Laboratory data

Researchers measured ZnFe2O4 (Fd-3m, spinel, ideal bulk state) and found that its magnetic order is antiferromagnetic.

Researchers measured Er (ferromagnetic component along c, helical in c-plane) and found that its magnetic order is ferromagnetic.

When HoNi4B (1.6 K) is measured, the magnetic order is ferrimagnetic.

Researchers measured TbMn1.6Fe0.4 (polycrystal) and found that its magnetic order is ferromagnetic.

When BiFeO3 (R3c, rhombohedral R3c, canted) is measured, the magnetic order is antiferromagnetic.

Researchers measured MnTe2 (Pa-3, pyrite, first kind ordering, low temperature) and found that its magnetic order is antiferromagnetic.

Researchers measured YVO3 (orthorhombic) and found that its magnetic order is antiferromagnetic.

Researchers measured Ge0.9Mn0.1Te and found that its magnetic order is ferromagnetic.

Researchers measured ErAl2 (with additional weak antiferromagnetic peak) and found that its magnetic order is ferromagnetic.

Researchers measured DyAsO4 and found that its magnetic order is antiferromagnetic.

Researchers measured MnSnCu2 (nominal composition) and found that its magnetic order is ferromagnetic.

Researchers measured FeF2 (tetragonal, rutile-related) and found that its magnetic order is antiferromagnetic.

When Co2Zr0.85Al1.15 (Fm-3m, polycrystal, L21 Heusler) is measured, the magnetic order is ferromagnetic.

Researchers measured NdOs4P12 (Im-3, filled skutterudite) and found that its magnetic order is ferromagnetic.

Researchers measured Pr0.5Ca0.5MnO3 (CE-type, charge/orbital-ordered, zero field) and found that its magnetic order is antiferromagnetic.

When GdPd3S4 is measured, the magnetic order is antiferromagnetic.

Researchers measured Ca2CoSi2O7 and found that its magnetic order is antiferromagnetic.

When CdCr2O4 (normal spinel, weakly incommensurate spiral, tetragonally distorted below Néel temperature) is measured, the magnetic order is antiferromagnetic.

Researchers measured Ru2MnGe (L21) and found that its magnetic order is antiferromagnetic.

When Co2ZrAl (weak itinerant) is measured, the magnetic order is ferromagnetic.

When Au5Mn2 (polycrystal) is measured, the magnetic order is antiferromagnetic.

Researchers measured PbMn0.5Nb0.5O3 (perovskite, with weak ferromagnetism) and found that its magnetic order is antiferromagnetic.

Researchers measured Ho and found that its magnetic order is ferromagnetic.

When Yb2Sn2O7 (polycrystal, pyrochlore) is measured, the magnetic order is ferromagnetic.